Laboratory data

- Bi2Te3 (1.8e+19 carriers per cm³, p-type, undoped, grown from melt with 60.35 mol% Te, 298 K): hole mobility (measured) 226 cm²/(V s)
- Ba7.97Ga15.95Sn30.05 (I-43m, 1.4e+20 carriers per cm³, type-VIII clathrate, p-type, Ga flux, Hall, 300 K): hole mobility (measured) 6.3 cm²/(V s)
- PtSb2 (lightly doped, 300 K): hole mobility (measured) 1400 cm²/(V s)
- ZnO (film, As-doped p-type, rf-sputtered, approximate value, Hall, 300 K): hole mobility (measured) 5 cm²/(V s)
- Si (pure, p below 1e14 cm-3, 8000 ohm-cm, 300 K): hole mobility (measured) 398 cm²/(V s)
- YbB66 (1.2e+16 carriers per cm³, Hall, 300 K): hole mobility (measured) 5 cm²/(V s)
- GaAs (film, 3.4e+16 carriers per cm³, p-type, unintentionally doped, (111) epitaxial on Czochralski spinel, Hall): hole mobility (measured) 320 cm²/(V s)
- Si (film, 1.3e+17 carriers per cm³, boron-doped epitaxial film on porous silicon, about 1e7 cm-2 dislocations, Hall): hole mobility (measured) 135 cm²/(V s)